formula, source, activation energy of diffusion [eV]
"KCl (for Cu, 623 to 923 K)", experimental, 1.23
"Cu (mono-vacancy contribution, from analysis of several experimental data sets, for Cu)", experimental, 2.07
"Si (for Sb, 1373 to 1623 K)", experimental, 3.9
"Si (for C, 1343 to 1673 K)", experimental, 2.95
"TaC (for C, 1973 to 2973 K)", experimental, 3.686
"Cu (dilute impurity, for Sb)", experimental, 1.83
Pb (for Au), experimental, 0.407
"Fe (γ, approximate, consensus of several measurements, for H)", experimental, 0.5
GaAs (for Cd), experimental, 2.5
"Cd (hcp, for Cd)", experimental, 0.83
"GaAs (interstitial diffusion, for Cu, 373 to 773 K)", experimental, 0.53
"Ag (lattice self-diffusion, for Ag)", experimental, 1.95
"SiO2 (amorphous, film, under 1 MV/cm bias, H2/N2 ambient, for Cu, 623 to 723 K)", experimental, 1.82
"TiO2 (P42/mnm, powder, rutile, extrinsic, 100-200 ppm Al2O3, average over axes, for O)", experimental, 2.6019
"Pd81Si19 (amorphous, for Ag)", experimental, 1.3
"Si (intrinsic, inert ambient, for Sb)", experimental, 3.65
"Si (low doping concentration, for Al)", experimental, 3.35
Fe2O3 (for Fe), experimental, 4.8568
"AgCl (for Ag, 423 to 623 K)", experimental, 0.89
"GaAs (for Ag, 700 to 1250 K)", experimental, 1.5
"Si (singly negative defect term only, for As)", experimental, 4.05
"MgO (given as impurity migration energy, for Sr)", experimental, 2.91
"RbI (337 C to melting point, for Kr)", experimental, 0.31
"CdTe (self-diffusion, independent of Cd pressure, for Cd, 973 to 1273 K)", experimental, 2.07
"Si (interstitial neutral Fe, intrinsic Si, for Fe, 303 to 673 K)", experimental, 0.84
GaAs (for Cr), experimental, 3.53
"SiO2 (amorphous, film, for O)", experimental, 1.16
"ZnTe (in tellurium vapour, for Te, 1053 to 1223 K)", experimental, 3.78
"Ti (β, low-temperature term of two-exponential fit, for Ti, 1173 to 1813 K)", experimental, 1.379
Fe (for H), experimental, 0.07632
"Mg2SiO4 (olivine, M1 site, intrinsic region, for Fe, along c, 1398 to 1473 K)", experimental, 2.73
"Nb (Im-3m, bcc, alpha phase, H/Nb = 0.01, for H, 250 to 550 K)", experimental, 0.11